{"formula": "NdNiSn (orthorhombic, Sn on the Sn site, for Sn, 298 K)", "source": "experimental", "quadrupole splitting [mm/s]": 0.59}
{"formula": "PbFe0.46Nb0.46Ti0.08O3 (ceramic, perovskite, approximate value, for Fe, 298 K)", "source": "experimental", "quadrupole splitting [mm/s]": 0.4}